Measured properties

CuInSe2 by measurement -> electron affinity 4.15 eV